Experiments find that VN has a Vickers hardness of 1520 kgf/mm².

Experiments find that Si3N4 (ceramic, HV1, pressureless sintered) has a Vickers hardness of 1800 kgf/mm².

Experiments find that ZrB2 (hexagonal) has a Vickers hardness of 2252 kgf/mm².

Experiment gives Y (10 kg load) a Vickers hardness of 38 kgf/mm².

Experiment gives Bi2Te2S (tetradymite, 30 g load, mean of natural mineral grains) a Vickers hardness of 32.9 kgf/mm².

Experiments find that Pu (α, simple monoclinic) has a Vickers hardness of 295 kgf/mm².

Experiment gives Si3N4 (ceramic, hot-pressed) a Vickers hardness of 2000 kgf/mm².

Experiment gives Ti (polycrystal, commercially pure grade 1 bulk, typical) a Vickers hardness of 145 kgf/mm².

Experiments find that TiAl (alloy with 0.5% Cr) has a Vickers hardness of 300 kgf/mm².

Experiments find that U (polycrystal, alpha, orthorhombic, depleted uranium rod, 0% cold work, not beta treated, textured, 1 kgf load) has a Vickers hardness of 294 kgf/mm².

Experiments find that Si3N4 (ceramic, hot-pressed, 0.5 kg load, 298 K) has a Vickers hardness of 2200 kgf/mm².

Experiments find that W (polycrystal, powder metallurgy, up to 98.2% dense) has a Vickers hardness of 344 kgf/mm².

Experiments find that Ge25C60 (amorphous, film, 10 gf load, Ge-doped C60 film, composition from flux ratio) has a Vickers hardness of 450 kgf/mm².

Experiment gives NbC (Fm-3m, NaCl type, 50 g load) a Vickers hardness of 2400 kgf/mm².

Experiment gives Cr2N (HV 0.05, 50 gf load) a Vickers hardness of 1580 kgf/mm².

Experiments find that ZrSi2 (orthorhombic, HV 0.1) has a Vickers hardness of 1030 kgf/mm².

Experiment gives Ta (polycrystal, recrystallised, HV 10) a Vickers hardness of 95 kgf/mm².

Experiments find that Al0.5CoCrCuFeNi (laser melted, microhardness) has a Vickers hardness of 151 kgf/mm².

Experiments find that Hf has a Vickers hardness of 180 kgf/mm².

Experiments find that Si3N4 (approximate value) has a Vickers hardness of 2200 kgf/mm².

Experiment gives Nb76Zr14Mo6Re4 (bcc) a Vickers hardness of 331 kgf/mm².

Experiment gives CrB2 (50 g load) a Vickers hardness of 1800 kgf/mm².

Experiment gives ZrSi2 (HV 0.10 (0.1 kgf load)) a Vickers hardness of 1025 kgf/mm².

Experiments find that EuS (Fm-3m, NaCl type) has a Vickers hardness of 159 kgf/mm².

Experiment gives U (orthorhombic) a Vickers hardness of 220 kgf/mm².

Experiments find that Ag0.98Ti0.02 (polycrystal, annealed in Ar) has a Vickers hardness of 69 kgf/mm².

Experiments find that Al (298 K) has a Vickers hardness of 15 kgf/mm².

Experiment gives Cr3C2 (microhardness, HV 0.05 load) a Vickers hardness of 1350 kgf/mm².

Experiment gives Pd0.80Pt0.20 (before hydrogen cycling) a Vickers hardness of 56 kgf/mm².

Experiment gives AlHf (amorphous, mechanically alloyed powder, hot pressed to full density) a Vickers hardness of 1025 kgf/mm².

Experiment gives TaSi2 (ceramic) a Vickers hardness of 1400 kgf/mm².

Experiment gives CaAl2Si2O8 (anorthite) a Vickers hardness of 850 kgf/mm².